Task: give the experimental result for MgAl2O4 (Fd-3m, spinel, natural gem mineral).
Answer: density 3.6 g/cm³

Task: give the experimental result for MnAl (P4/mmm, τ (L1_0)).
Answer: density 5.2 g/cm³

Task: give the experimental result for Pu (beta, high-temperature phase, value listed for 25 C, 1945 value, 298 K).
Answer: density 18 g/cm³

Q: What density has been measured for ZnCl2 (298 K)?
A: 2.9 g/cm³.

Q: What density has been measured for Cs2O3 (288 to 298 K)?
A: 4.2 g/cm³.

Task: give the experimental result for K2PtCl6 (cubic).
Answer: density 3.5 g/cm³

Q: What density has been measured for C (cubic)?
A: 3.5 g/cm³.

Task: give the experimental result for Ni3Al (Pm-3m, L1_2).
Answer: density 7.5 g/cm³